{"formula": "YH2", "source": "lab-measured", "density [g/cm³]": 4.237}
{"formula": "Na5Al3F14 (P4/mnc, chiolite)", "source": "lab-measured", "density [g/cm³]": 2.998}
{"formula": "Zr(OH)4 (given as specific gravity)", "source": "lab-measured", "density [g/cm³]": 3.25}
{"formula": "Tc", "source": "lab-measured", "density [g/cm³]": 11.48}
{"formula": "Se (amorphous, vitreous, black)", "source": "lab-measured", "density [g/cm³]": 4.28}
{"formula": "Mg3Al2Si3O12 (Ia-3d, garnet, given as specific gravity)", "source": "lab-measured", "density [g/cm³]": 3.58}
{"formula": "RbMnCl3(H2O)2 (P-1, β)", "source": "lab-measured", "density [g/cm³]": 2.62}
{"formula": "HoFe10Mo2 (I4/mmm, ThMn12 type, theoretical density from lattice constants)", "source": "lab-measured", "density [g/cm³]": 8.7397}